Experimental results

Q: What Vickers hardness has been measured for Ta (polycrystal, recrystallised, HV 10)?
A: 95 kgf/mm².

Q: What Vickers hardness has been measured for Zr(Fe0.625Cr0.375)2 (polycrystal, hexagonal ZrCr2 type, continuous layer in diffusion couple heated at 1020 C, approximate composition)?
A: 980 kgf/mm².

Q: What Vickers hardness has been measured for W0.16NbMoTa (polycrystal, bcc, as laser-clad deposit, some gas porosity)?
A: 476 kgf/mm².

Task: give the experimental result for RbBr (doped with 1.27 mol% Sr2+).
Answer: Vickers hardness 18 kgf/mm²

Task: give the experimental result for TaC.
Answer: Vickers hardness 1600 kgf/mm²

Q: What Vickers hardness has been measured for Cr2N (hexagonal)?
A: 1570 kgf/mm².

Task: give the experimental result for W2B (tetragonal).
Answer: Vickers hardness 2420 kgf/mm²

Q: What Vickers hardness has been measured for Pt (99.9% purity, 523 K)?
A: 53 kgf/mm².

Task: give the experimental result for NbMoTa (Im-3m, polycrystal, bcc, laser cladding deposited).
Answer: Vickers hardness 459 kgf/mm²

Task: give the experimental result for TiC (film, sputtered coating, before annealing).
Answer: Vickers hardness 5000 kgf/mm²

Task: give the experimental result for CoCrFeMnNi (polycrystal, fcc, additively manufactured).
Answer: Vickers hardness 200 kgf/mm²

Task: give the experimental result for Mo0.829Ta0.171 (411 K).
Answer: Vickers hardness 308 kgf/mm²

Task: give the experimental result for C (Fd-3m, diamond, approximate value).
Answer: Vickers hardness 10000 kgf/mm²

Task: give the experimental result for Pt0.9365Ni0.0635 (polycrystal).
Answer: Vickers hardness 85 kgf/mm²

Q: What Vickers hardness has been measured for Pd3SbTe4 (borovskite, 10 g load, natural mineral with minor Bi and Pt)?
A: 88 kgf/mm².

Task: give the experimental result for WC (hexagonal, load 50-1000 g).
Answer: Vickers hardness 2100 kgf/mm²

Task: give the experimental result for FeS2 (Pa-3, pyrite, mean of range 1027-1836, natural mineral).
Answer: Vickers hardness 1380 kgf/mm²

Task: give the experimental result for Ni (polycrystal, annealed, typical value).
Answer: Vickers hardness 95 kgf/mm²

Q: What Vickers hardness has been measured for HfC (microhardness, HV 0.05 load)?
A: 2600 kgf/mm².

Task: give the experimental result for Ni2B (load 0.05 kgf, 293 K).
Answer: Vickers hardness 1160 kgf/mm²

Task: give the experimental result for CuInS2 (roquesite, 100 g load).
Answer: Vickers hardness 241 kgf/mm²

Task: give the experimental result for Co (polycrystal, sintered, 99.65% Co, 294 K).
Answer: Vickers hardness 178 kgf/mm²

Task: give the experimental result for TaB2.
Answer: Vickers hardness 2100 kgf/mm²

Task: give the experimental result for TiB2.
Answer: Vickers hardness 3000 kgf/mm²